Experimental results

## Na2Ca3Si6O16 (devitrite, incongruent, to CaSiO3 and liquid)
Lab-measured results
melting point: 1060 °C

## NH4Cr(SO4)2(H2O)12 (Pa-3, melts in its own water of crystallisation)
Lab-measured results
melting point: 94 °C